{"formula": "FeOOH (δ, approximate)", "source": "lab-measured", "Curie temperature [K]": 440}
{"formula": "Fe3Si (Fm-3m, D03)", "source": "lab-measured", "Curie temperature [K]": 790}
{"formula": "Y3Co11B4", "source": "lab-measured", "Curie temperature [K]": 345}
{"formula": "La0.65Ca0.3Na0.05MnO3 (Pnma, powder, orthorhombic perovskite, in 50 mT field)", "source": "lab-measured", "Curie temperature [K]": 295}
{"formula": "Co3Hf (Fd-3m, C15)", "source": "lab-measured", "Curie temperature [K]": 40}
{"formula": "HoPt2", "source": "lab-measured", "Curie temperature [K]": 9}
{"formula": "Ga1.14Fe0.86O3", "source": "lab-measured", "Curie temperature [K]": 167.5}
{"formula": "MnB", "source": "lab-measured", "Curie temperature [K]": 578}